Measured properties

## Cu (2s1/2, for Cu)
Measured results
core-level binding energy: 1096 eV

## Ag (3d5/2, calibration reference, for Ag)
Measured results
core-level binding energy: 368.21 eV

## Al (Al 2p, for Al)
Measured results
core-level binding energy: 72.8 eV

## Au (4f7/2, Mg Kα source, for Au)
Measured results
core-level binding energy: 83.95 eV

## Na2SeO4 (Se 3d5/2, for Se)
Measured results
core-level binding energy: 59.4 eV

## VO2 (film, V 2p3/2, heteroepitaxial multilayer on TiO2(110), for V)
Measured results
core-level binding energy: 516.5 eV

## In (3d3/2, for In)
Measured results
core-level binding energy: 451.3 eV

## ZnO (O 1s, for O)
Measured results
core-level binding energy: 530.6 eV

## P (2s, from valence band top, for P)
Measured results
core-level binding energy: 189 eV

## Na2SO4 (2p3/2, for S)
Measured results
core-level binding energy: 169.1 eV

## FeS (mackinawite, 2p3/2, for S)
Measured results
core-level binding energy: 161.82 eV

## CeO2 (3d3/2, Ce(IV) signal, relative to vacuum level, for Ce)
Measured results
core-level binding energy: 924.2 eV

## GaN (film, 3d, relative to valence band maximum, for Ga)
Measured results
core-level binding energy: 18 eV

## AlF3 (powder, κ, Al 2p, main species, referenced to Au 4f7/2 at 84 eV, for Al)
Measured results
core-level binding energy: 78.3 eV

## Cu (film, Cu 2p, in outer corrosion film on steel, for Cu)
Measured results
core-level binding energy: 932.73 eV

## Ni3S2 (S 2p, for S)
Measured results
core-level binding energy: 162.1 eV